According to lab measurements, Ni (fcc) has a Young's modulus of 205.8 GPa.
According to lab measurements, Al2O3 ((10-12) face, 298 K) has a Young's modulus of 340 GPa.
According to lab measurements, ZrSiO4 (zircon) has a Young's modulus of 210 GPa.
According to lab measurements, C (monolayer, graphene, monolayer graphene, in the basal plane) has a Young's modulus of 1020 GPa.
According to lab measurements, Al23O27N5 (ceramic, cubic ALON, 293 K) has a Young's modulus of 317 GPa.
In the laboratory, Ti3AlC2 (polycrystal, coarse-grained) shows a Young's modulus of 301 GPa.
In the laboratory, Si3N4 (ceramic, hot pressed) shows a Young's modulus of 310 GPa.
According to lab measurements, Mo (Im-3m, bcc, approximate) has a Young's modulus of 340 GPa.
According to lab measurements, ZrO2 (ceramic, sintered body, density not fully theoretical, 1273 K) has a Young's modulus of 111.8 GPa.
According to lab measurements, Cu (storage modulus, DMA reference material, 172 K) has a Young's modulus of 116 GPa.
According to lab measurements, Pd77.5Cu6Si16.5 (amorphous, 298 K) has a Young's modulus of 88 GPa.
According to lab measurements, Si3N4 (ceramic, Berkovich unloading, Poisson's ratio assumed 0.17, 298 K) has a Young's modulus of 348 GPa.
In the laboratory, Si (polycrystal) shows a Young's modulus of 176 GPa.
In the laboratory, AlAs (along [011], 300 K) shows a Young's modulus of 117.9 GPa.
In the laboratory, WC (hexagonal) shows a Young's modulus of 696 GPa.
In the laboratory, BaTiO3 (298 K) shows a Young's modulus of 97 GPa.
In the laboratory, Cu (film, electroplated, (111) textured, approximate value) shows a Young's modulus of 150 GPa.
In the laboratory, Ta (1023 K) shows a Young's modulus of 159 GPa.
In the laboratory, Al2O3 (sapphire) shows a Young's modulus of 435 GPa.
According to lab measurements, WC (approximate, 298 K) has a Young's modulus of 688 GPa.
According to lab measurements, Al2O3 (commercial alumina fibre, tensile modulus along fibre) has a Young's modulus of 379 GPa.
According to lab measurements, SiC has a Young's modulus of 485 GPa.
In the laboratory, Ba8Al15Si31 (polycrystal, clathrate) shows a Young's modulus of 105.4 GPa.
According to lab measurements, Ta (Im-3m, bcc) has a Young's modulus of 181 GPa.
According to lab measurements, Y (hcp) has a Young's modulus of 63.6 GPa.
In the laboratory, Cr2TiAlC2 (ceramic) shows a Young's modulus of 315 GPa.
In the laboratory, CsBr (polycrystal, Hill average computed from single-crystal elastic constants, 220 K) shows a Young's modulus of 23.4 GPa.
According to lab measurements, Mg has a Young's modulus of 42.4 GPa.
In the laboratory, Re (hcp) shows a Young's modulus of 461 GPa.
According to lab measurements, Mo (373 K) has a Young's modulus of 345 GPa.
In the laboratory, Ta (polycrystal, in tension, 293 K) shows a Young's modulus of 186 GPa.
In the laboratory, SiO2 (amorphous, fused quartz) shows a Young's modulus of 69.3 GPa.